Laboratory data

Q: What standard entropy has been measured for PbCO3 (orthorhombic, 298 K)?
A: 130.96 J/(mol K).

Q: What standard entropy has been measured for B2O3 (amorphous, 298 K)?
A: 78.7 J/(mol K).

Task: give the experimental result for Mo (298 K).
Answer: standard entropy 28.58 J/(mol K)

Task: give the experimental result for Se.
Answer: standard entropy 41.44 J/(mol K)

Q: What standard entropy has been measured for Ti (α, 298 K)?
A: 30.54 J/(mol K).

Task: give the experimental result for V2O4 (alpha, 298 K).
Answer: standard entropy 102.5 J/(mol K)

Task: give the experimental result for Al2SiO5 (sillimanite, 298 K).
Answer: standard entropy 99.2 J/(mol K)

Task: give the experimental result for KCl (cubic, 298 K).
Answer: standard entropy 82.6 J/(mol K)